Laboratory data

Experiments find that Nb3B4 (Ta3B4 type) has a unit cell of a = 3.3 Å.
Experiment gives Gd6WO12 (cubic) a unit cell of a = 10.74 Å.
Experiments find that GdC2 (I4/mmm, CaC2 type, along a) has a unit cell of a = 3.72 Å.
Experiment gives ZnGeP2 (I-42d, chalcopyrite) a unit cell of a = 5.46 Å.
Experiment gives In5La4S13 (Nd4In5S13 type) a unit cell of a = 21.39 Å, b = 11.84 Å, c = 4.06 Å.
Experiment gives Ca10(PO4)6S (P63, powder, apatite) a unit cell of a = 9.46 Å, c = 6.84 Å.
Experiment gives Ni2P2O7 (α, 293 K) a unit cell of a = 13.07 Å, b = 8.27 Å, c = 8.93 Å.
Experiments find that NaI (Fm-3m, NaCl structure) has a unit cell of a = 6.46 Å.
Experiments find that Na7.88(Si6Al6O24)(CO3)0.73(S3)0.30(H2O)1.32 (powder) has a unit cell of a = 9 Å.
Experiment gives NH4Ga(SO4)2(H2O)12 (alum) a unit cell of a = 12.29 Å.
Experiment gives Lu9.33(SiO4)6O2 (P63/m, powder, apatite) a unit cell of a = 9.26 Å, c = 6.62 Å.
Experiments find that Rb4Sn4Se10(H2O)1.5 (rhombohedral, hexagonal setting) has a unit cell of a = 15.54 Å, c = 21.37 Å.
Experiment gives MnNi (tP4) a unit cell of a = 3.75 Å.
Experiments find that Co2Al9 (monoclinic) has a unit cell of a = 8.56 Å, b = 6.29 Å, c = 6.21 Å.
Experiment gives SnCl2(H2O)2 (monoclinic) a unit cell of a = 9.38 Å, b = 7.22 Å, c = 9.02 Å.
Experiments find that Mo2B5 has a unit cell of a = 3.01 Å, c = 20.94 Å.
Experiment gives NdVO3 (perovskite, cubic or pseudocubic cell) a unit cell of a = 3.89 Å.
Experiment gives KV3O8 a unit cell of a = 4.98 Å, b = 8.38 Å, c = 7.64 Å.
Experiments find that Kr (Fm-3m, fcc) has a unit cell of a = 5.69 Å.
Experiments find that Co0.66Ni0.33O (powder, solid solution, slightly cation-deficient) has a unit cell of a = 4.23 Å.
Experiments find that Ca2SiS4 (orthorhombic) has a unit cell of b = 8.14 Å.
Experiments find that CsMoO2F3 (powder) has a unit cell of a = 5.49 Å, b = 6.46 Å, c = 14.12 Å.
Experiment gives (NH4)2UO2(NO3)4 a unit cell of a = 6.39 Å, b = 7.74 Å, c = 12.87 Å.
Experiment gives Ti0.5Re0.5 (Im-3m, bcc (βTi)) a unit cell of a = 3.1 Å.